Reported measurements

Task: give the experimental result for LiNaSO4 (ceramic, disordered hexagonal, quenched with a small percentage of Li2CO3, 298 K).
Answer: unit cell a = 7.635 Å, c = 9.861 Å

Task: give the experimental result for Ca0.92Gd0.08Bi4Ti4O15 (ceramic, orthorhombic A21am, 0.2 wt% MnCO3 added, 298 K).
Answer: unit cell a = 5.426 Å, b = 5.408 Å, c = 40.73 Å

Q: What unit cell has been measured for MnRh (Pm-3m, β, CsCl type)?
A: a = 3.044 Å.

Q: What unit cell has been measured for BiI3 (R-3, BiI3 type)?
A: a = 7.516 Å.

Task: give the experimental result for FeS (P-62c, troilite).
Answer: unit cell a = 5.963 Å, c = 11.754 Å

Task: give the experimental result for Tl2Ba2Ca2Cu3O10 (I4/mmm, Tl2223, oxygen content 10-δ).
Answer: unit cell a = 3.85 Å, c = 35.88 Å

Task: give the experimental result for SbSI (orthorhombic).
Answer: unit cell a = 8.5 Å, b = 10.1 Å

Q: What unit cell has been measured for K2GeF6 (P63mc, hexagonal, Rb2MnF6 type)?
A: a = 5.71 Å, c = 9.27 Å.